Reported measurements

Experiments find that Na0.12UO2.95 (298.15 K) has a formation enthalpy of -1247.4 kJ/mol.
Experiments find that LaAsO4 (298 K) has a formation enthalpy of -1556.9 kJ/mol.